According to lab measurements, ZnS (film, at 550 nm, substrate at 308 K) has a refractive index of 2.3.
According to lab measurements, NaK3FeCl6 (at 671 nm, rinneite, along c) has a refractive index of 1.5842.